Experimental results

## NbC (Fm-3m, rock salt (B1))
Experimental results
microindentation hardness: 2400 kgf/mm²

## AgI (F-43m, zinc blende (γ), 10 g load)
Experimental results
microindentation hardness: 6.5 kgf/mm²

## Ta5Si3 (100 g load)
Experimental results
microindentation hardness: 1500 kgf/mm²

## Ni2Si (Pnma, δ, orthorhombic)
Experimental results
microindentation hardness: 450 kgf/mm²